Experimental results

| composition | bond length [Å], lab-measured |
|---|---|
| SnTe (Fm-3m, NaCl type, for Sn-Te) | 3.15 |
| CsI (Pm-3m, CsCl type, for Cs-I) | 3.95 |
| K2NbF7 (average, for Nb-F) | 1.97 |
| CdSe (F-43m, zincblende, derived from measured lattice constant, for Cd-Se) | 2.631 |
| NaY(SO4)2 (shortest Na-O distance, for Na-O) | 2.239 |
| MnFe2O4 (Fd-3m, polycrystal, spinel, octahedral B site, mostly Fe with some Mn, for Fe-O, 300 K) | 2.033 |
| Cu3AsS4 (for As-S) | 2.18 |
| RuBr3 (Pmmn, longer of two Ru-Br distances, for Ru-Br) | 2.52 |
| Ni2Al3 (Ni2Al3 type (hP5), for Ni-Al) | 2.445 |
| MgO (Fm-3m, periclase, mean over coordination polyhedron, for Mg-O) | 2.106 |
| CdO (six-coordinate structure, for Cd-O) | 2.35 |
| V (bcc, for V-V) | 2.62 |
| UO2(NO3)2(H2O)6 (water H2O(8), second H, for O-H) | 0.932 |
| ZrS2 (for Zr-S) | 2.58 |
| LiNbO3 (R3c, ferroelectric, shorter of two Li-O bond lengths, for Li-O) | 2.052 |
| K2V3O8 (one short bond of square-pyramidal V(IV), for V-O) | 1.58 |
| Ca2SiB5O9(OH)5 (P21/c, howlite, shortest B-OH, four-coordinated B, for B-O) | 1.41 |
| KHF2 (F-F distance across the F-H-F hydrogen bond, for F-F) | 2.26 |
| CsH3(SeO3)2 (phase I, Se(2)-O(5), for Se-O, 298 K) | 1.705 |
| SrO (Fm-3m, NaCl type, for Sr-O, 298 K) | 2.57 |
| Sc2Si2O7 (mean Si-O distance in the silicate tetrahedra, for Si-O) | 1.621 |
| ThOS (P4/nmm, PbFCl type, for Th-O) | 2.4 |
| AgI (ZnS-type (zinc blende and wurtzite), for Ag-I) | 2.81 |
| La (for La-La) | 3.74 |